As measured, Y3Al5O12 (Ia-3d, garnet, Nd-doped laser crystal, along [100], 273 to 523 K) is found to have a linear thermal expansion coefficient of 8.2 10⁻⁶/K.